When Bi (R-3m, A7) is measured, the heat of fusion is 10.9 kJ/mol. Researchers measured Ca3(PO4)2 and found that its heat of fusion is 50 kJ/mol. Researchers measured MgF2 (tetragonal) and found that its heat of fusion is 58.12 kJ/mol. When MnCl2 is measured, the heat of fusion is 38 kJ/mol. When TiBr4 (cubic) is measured, the heat of fusion is 12.9 kJ/mol. When Cs2SO4 is measured, the heat of fusion is 36.4 kJ/mol. When Mg2Pb (Fm-3m, fluorite type) is measured, the heat of fusion is 40.5 kJ/mol. When TiC (Fm-3m, B1) is measured, the heat of fusion is 80.2 kJ/mol.